Measured properties

[measured] Cu (at 10000 nm): reflectance = 98 %